Measured properties

ZnCO3 (R-3c, smithsonite, 299 K) by measurement -> density 4.4 g/cm³